Experimental results

## DyCrO4 (I41/a, powder, scheelite, for Dy, in the basal plane, 1.2 K)
Experimental results
ordered moment: 9.67 μB

## PrNi2Si2 (maximum value of modulated structure, for Pr, along c, 5.5 K)
Experimental results
ordered moment: 2.6 μB

## URu2Si2 (approximate; tiny moment in hidden-order phase, possibly not intrinsic, for U)
Experimental results
ordered moment: 0.03 μB

## YbAs (for Yb)
Experimental results
ordered moment: 0.82 μB

## Sr2CuO3 (very low temperature, for Cu)
Experimental results
ordered moment: 0.06 μB

## La2CuO4.03 (nearly stoichiometric AF phase in phase-separated crystal, overall oxygen excess about 0.03, for Cu, 10 K)
Experimental results
ordered moment: 0.3 μB

## KCuF3 (I4/mcm, tetragonal polytype, I4/mcm, for Cu)
Experimental results
ordered moment: 0.54 μB

## UAsTe (I4/mmm, for U)
Experimental results
ordered moment: 1.29 μB

## TbMn2Ge2 (for Mn)
Experimental results
ordered moment: 2.3 μB

## UAs2 (P4/nmm, ZrSiS type, for U)
Experimental results
ordered moment: 1.6 μB

## Nd3Co11B4 (P6/mmm, 6i site, for Co, 2 K)
Experimental results
ordered moment: 0.7 μB

## Fe2As (P4/nmm, Fe II site, for Fe, 290 K)
Experimental results
ordered moment: 2.05 μB

## YBa2Cu3O6.15 (for Cu)
Experimental results
ordered moment: 0.55 μB

## ErNi2B2C (below 6 K, incommensurate squared structure, for Er)
Experimental results
ordered moment: 8 μB

## ErRh2Si2 (for Er)
Experimental results
ordered moment: 7.74 μB

## Yb2O2S (P-3m1, for Yb, 1.5 K)
Experimental results
ordered moment: 1.66 μB